Values from experiment

## Co (polycrystal, low coverage, for CO, 298 K)
Experimental results
heat of adsorption: 197 kJ/mol

## C (powder, graphite, cyclohexane on graphitized carbon black, zero-coverage limit, for C6H12, 293 to 353 K)
Experimental results
heat of adsorption: 31.7 kJ/mol

## Cr (chemisorption enthalpy, for H2)
Experimental results
heat of adsorption: 188 kJ/mol

## Ni ((110) face, initial heat, low coverage, for H2)
Experimental results
heat of adsorption: 90 kJ/mol

## Co (polycrystal, low coverage, for H2, 298 K)
Experimental results
heat of adsorption: 101 kJ/mol

## Ni ((100) face, for CO)
Experimental results
heat of adsorption: 126 kJ/mol

## W (polycrystal, zero coverage limit, for H2, 298 K)
Experimental results
heat of adsorption: 184 kJ/mol

## SiO2 (quartz, hydroxylated surface, very low coverage, for Pb)
Experimental results
heat of adsorption: 165 kJ/mol

## Pt ((100) face, initial heat, low coverage, for CO)
Experimental results
heat of adsorption: 215 kJ/mol

## Cu (for H2)
Experimental results
heat of adsorption: 41.9 kJ/mol

## Al2O3 (physisorption, low coverage, for Ar)
Experimental results
heat of adsorption: 11.7 kJ/mol

## W (physisorption, for Ar)
Experimental results
heat of adsorption: 7.94 kJ/mol